Experimental results

As measured, CaTe (Fm-3m, B1, 298.15 K) is found to have a standard entropy of 80.8 J/(mol K). OsO4 (monoclinic, 298 K) was studied experimentally, and its standard entropy equals 136.8 J/(mol K).